composition	unit cell (experimental)
WB (I41/amd, Bg)	a = 3.12 Å, c = 16.93 Å
LuPO4 (I41/amd, zircon)	a = 6.792 Å, c = 5.954 Å
KMnEu3F12 (tetragonal)	a = 8.138 Å, c = 11.627 Å
Yb (Im-3m, γ, bcc, phase stabilized by impurities, 1036 K)	a = 4.44 Å
CeFe2Co2Sb12 (Im-3, polycrystal, filled skutterudite, 298 K)	a = 9.091 Å
Nd4.67(GeO4)3O (P63/m, D type, hexagonal)	a = 9.75 Å, c = 7.15 Å
Ca2Mg5Si8O22(OH)2 (tremolite)	a = 9.84 Å, b = 18.05 Å, c = 5.28 Å
La (cubic)	a = 5.305 Å
PdTiSi (Co2Si type)	a = 6.324 Å, b = 3.77 Å, c = 7.39 Å
AlAs (cubic, 300 K)	a = 5.66 Å
K4Na4Al8Si8O32(H2O)10 (powder, amicite)	b = 10.435 Å
Ti2PbC (MAX phase)	a = 3.2 Å, c = 13.81 Å
Fe2O3 (γ, spinel type)	a = 8.32 Å
Li3.4Ga0.2SiO4 (powder, Li4SiO4 type)	a = 5.148 Å, b = 6.132 Å, c = 5.25 Å
AgFe(P2O7) (powder)	a = 9.566 Å, b = 8.001 Å, c = 7.325 Å
PdMn3N (perovskite type)	a = 3.979 Å
Rb2Sb8S13(H2O)3.28	a = 7.19 Å, b = 25.76 Å, c = 15.973 Å
Na2K2P4O12(H2O)2 (P41, tetragonal form II)	a = 7.928 Å, c = 21.66 Å
Mg0.5AlB14 (MgAlB14 type, orthorhombic, Imam setting)	a = 5.858 Å, b = 8.115 Å, c = 10.313 Å
CdSe0.60Te0.40 (P63mc, powder, wurtzite, nominal composition, coexisting with cubic phase)	a = 4.43 Å, c = 7.23 Å
Zn2Ti0.3Sn0.7O4 (Fd-3m, spinel)	a = 8.607 Å
ZrV2O7 (Pa-3, ceramic, cubic, 298 K)	a = 8.752 Å
Mn4N0.85 (Pm-3m, powder, ε, cubic perovskite type)	a = 3.842 Å
Ca4Lu6Si6O24(OH)2 (apatite, hydrothermally synthesized)	a = 9.35 Å, c = 6.74 Å
(NH4)2IrCl6 (Fm-3m)	a = 9.862 Å
CaTiO3 (perovskite)	a = 3.84 Å
NaHoF4 (P-6, hexagonal, low-temperature)	a = 5.981 Å, c = 3.528 Å
WTe2 (orthorhombic)	a = 3.496 Å, b = 6.282 Å, c = 14.073 Å
Ga0.47In0.53As (film, epitaxial on InP, no measurable strain)	a = 5.868 Å
Cu2CdSiS4 (low-temperature, orthorhombic)	b = 6.486 Å
Ba(UO2)2(PO4)2(H2O)8 (P42/n, meta-uranocircite)	a = 6.953 Å, c = 17.634 Å
MgAl1.2Mn0.8O4 (powder, cubic spinel)	a = 8.19 Å